Laboratory data

Q: What magnetic order has been measured for YbCrO3 (perovskite)?
A: antiferromagnetic.